Experimental results

formula, source, refractive index
"CaV4O10(H2O)5 (P-1, at 589 nm, melanovanadite, middle principal value)", experimental, 1.96
"CaSiO3 (at 589 nm, wollastonite-Tc (triclinic), greatest principal value)", experimental, 1.632
KBr (rounded value), experimental, 1.5
CsBr (at 5000 nm), experimental, 1.66
BiOCl (rounded value), experimental, 2.15
"ZnS (F-43m, at 589 nm, sphalerite, mineral)", experimental, 2.37
"NH4Al(SO4)2(H2O)12 (at 589 nm, tschernigite)", experimental, 1.459
"SrB2(SiO4)2 (at 589 nm, middle principal value)", experimental, 1.627
"Ca5(PO4)3F (at 589 nm, apatite, least principal value)", experimental, 1.63
CaF2 (at 190 nm), experimental, 1.51
"Ge (Fd-3m, at 10000 nm, diamond cubic, 298 K)", experimental, 4.0052
CdTe (mean over 1.0-23 um), experimental, 2.64